Measured properties

- Ru2Si3 (orthorhombic Ru2Ge3 type): unit cell (measured) b = 8.952 Å
- BaS (Fm-3m, rock-salt): unit cell (measured) a = 6.387 Å
- Cs4CoCr4F18 (P-3m1): unit cell (measured) a = 7.203 Å, c = 10.761 Å
- AgSbS2 (α, monoclinic, low-temperature phase, below 380 C): unit cell (measured) a = 13.227 Å, b = 4.411 Å, c = 12.88 Å
- CaGeO3 (GdFeO3-type perovskite, ambient conditions): unit cell (measured) a = 5.261 Å, b = 5.269 Å, c = 7.445 Å
- Zn3In2S6 (hexagonal): unit cell (measured) a = 3.85 Å
- MgBPO4(OH)2(H2O)2 (trigonal): unit cell (measured) a = 14.952 Å, c = 13.809 Å
- Sr2TiO4 (K2NiF4 type): unit cell (measured) a = 3.88 Å, c = 12.6 Å